Laboratory data

PtSn4 (incongruent (peritectic)) was studied experimentally, and its melting point equals 540 °C.
K2Cr2O7 was studied experimentally, and its melting point equals 398 °C.
As measured, Al2O3 (α, hollow-sphere material, >99% Al2O3) is found to have a melting point of 2040 °C.
As measured, Pb5TeO8 (monoclinic, incongruent) is found to have a melting point of 875 °C.
GeSe2 (listed as liquidus temperature) was studied experimentally, and its melting point equals 740 °C.
As measured, BaTiO3 is found to have a melting point of 1600 °C.
As measured, CoSi2 (cubic) is found to have a melting point of 1326 °C.
As measured, DyI2 (CdCl2 type) is found to have a melting point of 659 °C.
Nb3Si (P42/n, Ti3P type, incongruent, peritectic) was studied experimentally, and its melting point equals 1920 °C.
As measured, KN3 (body-centred tetragonal, in vacuum) is found to have a melting point of 350 °C.
As measured, NiCl2 is found to have a melting point of 1010 °C.
Ni3Al (γ′, ordered fcc) was studied experimentally, and its melting point equals 1378 °C.
As measured, Mg2Al4Si5O18 (cordierite, incongruent) is found to have a melting point of 1465 °C.
LiTmF4 was studied experimentally, and its melting point equals 800 °C.
As measured, LaS (cubic) is found to have a melting point of 2327 °C.
Si4H10 was studied experimentally, and its melting point equals -90 °C.
As measured, PuI3 (PuBr3 type, approximate, one value quoted for U-Pu triiodides) is found to have a melting point of 770 °C.
CrAl4 was studied experimentally, and its melting point equals 1010 °C.
ZnSiP2 (or peritectic or liquidus temperature) was studied experimentally, and its melting point equals 1360 °C.
As measured, Na2CO3(H2O)10 (incongruent) is found to have a melting point of 32 °C.
As measured, Mg2SiO4 (Pnma, forsterite) is found to have a melting point of 1900 °C.
LiTb(SO4)2 (incongruent) was studied experimentally, and its melting point equals 739 °C.
(PNCl2)3 (Pnma) was studied experimentally, and its melting point equals 114.9 °C.
Na2SiO3 (Cmc21, orthorhombic) was studied experimentally, and its melting point equals 1089 °C.